Measured properties

formula	refractive index (lab-measured)
NaAlSiO4 (at 589 nm, low nepheline, hexagonal, least principal value)	1.533
CaCl2 (at 589 nm, orthorhombic, greatest principal value)	1.613
As38Se62 (amorphous, at 5000 nm)	2.79
Pr(Ag(CN)2)3(H2O)3 (at 589 nm, least principal value)	1.688
NH4B5O7(OH)2(H2O) (P21/c, at 589 nm, larderellite, least principal value)	1.493
ZrSiO4 (I41/amd, at 589 nm, zircon, in the basal plane)	1.92
(CaO)3(Fe2O3)(CaSO4)(H2O)12 (at 589 nm, along c)	1.539
Na5P3O10 (at 589 nm, least principal value)	1.477
ZnCl2 (at 589 nm, greatest principal value)	1.713
KMgSO4Cl(H2O)2.75 (C2/m, at 589 nm, kainite, least principal value)	1.494
MgCO3(H2O)3 (P21/c, at 589 nm, nesquehonite, middle principal value)	1.503
PbCuSO4(OH)2 (at 589 nm, linarite, middle principal value)	1.839
Ca3Al2(SiO4)3 (at 589 nm, grossular, cubic)	1.734
AlOHSO4(H2O)5 (at 589 nm, least principal value)	1.44
LiNbO3 (at 633 nm)	2.2
Al2O3 (R-3c, at 4000 nm, sapphire)	1.68